Values from experiment

Experiments find that GaAs (acceptor, ground state 1S3/2, low temperature, epitaxial layers, for C) has a defect level above the valence band of 26 meV.
Experiment gives GaN (film, acceptor, codoped with oxygen, for Mg) a defect level above the valence band of 135 meV.
Experiments find that C (Fd-3m, diamond, acceptor ionisation energy, for B) has a defect level above the valence band of 370 meV.
Experiments find that GaN (P63mc, wurtzite, acceptor, approximate, for Be) has a defect level above the valence band of 200 meV.
Experiment gives SiC (cubic, acceptor, for Al) a defect level above the valence band of 257 meV.
Experiment gives GaN (film, acceptor, activation energy, for Mg) a defect level above the valence band of 150 meV.
Experiments find that GaP (deep acceptor, Fe3+ (d5), for Fe) has a defect level above the valence band of 700 meV.
Experiments find that Hg0.766Cd0.234Te (film, acceptor, LPE sample, for Hg vacancy) has a defect level above the valence band of 19 meV.